Experimental results

formula, source, melting point [°C]
TiBr4, lab-measured, 39
K8CaSi10O25, lab-measured, 946
BiF3 (cubic), lab-measured, 725
"SiB4 (R-3m, boron-carbide type)", lab-measured, 1269
HSO3Cl, lab-measured, -80
Mo0.945W0.055, lab-measured, 2620
BaThO3 (under argon), lab-measured, 2385
Cd2SnS4 (incongruent), lab-measured, 785
Bi2O3 (α (bismite)), lab-measured, 820
KY(WO4)2 (low-temperature phase forms only below the melting point), lab-measured, 1075
VSi2, lab-measured, 1654
CdAl2Br8, lab-measured, 224
"Na2Ga2SnSSe5 (orthorhombic, congruent)", lab-measured, 659
U0.8Pu0.2O2, lab-measured, 2768
"HF (Cmcm, orthorhombic)", lab-measured, -83.36
CaAl12O19, lab-measured, 1903
"Y3Al5O12 (garnet, solidification point)", lab-measured, 1930
BaCaCl4 (incongruent), lab-measured, 616
GaCl3(H2O), lab-measured, 44.4
"Yb (Im-3m, bcc)", lab-measured, 824
MgBr2, lab-measured, 700
Po (β), lab-measured, 254
TiBr4, lab-measured, 38.2
ThO2, lab-measured, 3275